Reported measurements

## NaCa2Mg5AlSi7O22F2 (fluor-edenite)
Experimental results
density: 3.076 g/cm³

## NH4Br (solid, 298 K)
Experimental results
density: 2.44 g/cm³

## Mg3Ca(CO3)4 (R32, huntite, 299 K)
Experimental results
density: 2.88 g/cm³

## C (graphite, pyrolytic graphite, 298 K)
Experimental results
density: 2.2 g/cm³

## UO3 (δ, cubic)
Experimental results
density: 6.69 g/cm³

## Pt (Fm-3m, specific gravity of mineral)
Experimental results
density: 21.5 g/cm³

## HgS (red hexagonal)
Experimental results
density: 8.17 g/cm³

## Pr (293 K)
Experimental results
density: 6.782 g/cm³